Laboratory data

composition & method & Debye temperature [K] \\
\hline
NaI (calorimetric) & experiment & 165 \\
Sb2Te3 (bulk) & experiment & 179 \\
NaCl & experiment & 299 \\
VO2.03 (from Cp at 50-100 K using Debye function tables, calorimetric, 50 to 100 K) & experiment & 850 \\
Co (low-temperature limit, calorimetric) & experiment & 460 \\
NaBr (low-temperature limit, near 0 K, calorimetric) & experiment & 225 \\
Ru (P63/mmc, hcp, from specific heat between θ/2 and θ, calorimetric) & experiment & 450 \\
FeS2 (near 0 K, from T^3 law, calorimetric) & experiment & 637 \\
MgAl2O4 (derived from measured elastic moduli at T, elastic, 500 K) & experiment & 854 \\
C (Fd-3m, diamond, effective, 0-800 C, calorimetric, 273 to 1073 K) & experiment & 1800 \\
Hg (α, trigonal) & experiment & 90 \\
Al (fcc, approximate) & experiment & 420 \\
Pd (zero-temperature value, extrapolated from 4 K, elastic) & experiment & 275.92 \\
Nb0.056Mo0.209Re0.294Ru0.344Rh0.097 (P63/mmc, hcp, calorimetric) & experiment & 378 \\
FeSi2.33 (α-lebauite) & experiment & 550 \\
Mo (from specific heat between 1/3 and 2/3 of theta, calorimetric) & experiment & 360 \\